Values from experiment

Q: What thermal conductivity has been measured for KAlSi3O8 (microcline, average of literature measurements, mostly 20-35 C, 298 K)?
A: 2.3 W/(m K).

Task: give the experimental result for GaAs (F-43m, sphalerite, 300 K).
Answer: thermal conductivity 52 W/(m K)

Task: give the experimental result for BeO (ceramic, 99.5% BeO, density 2.85 g/cm3, 298 K).
Answer: thermal conductivity 250 W/(m K)

Task: give the experimental result for SrTiO3 (perovskite, lattice part, 300 K).
Answer: thermal conductivity 12 W/(m K)